formula & method & density [g/cm³] \\
\hline
BaHCl (P4/nmm, PbClF type, 298 K) & experiment & 4.1 \\
Fe3O4 (magnetite, specific gravity of mineral) & experiment & 5.2 \\